Laboratory data

Measurements on Cu (Fm-3m, fcc, Hill average from measured single-crystal constants, 4.2 K) yield a bulk modulus of 142 GPa.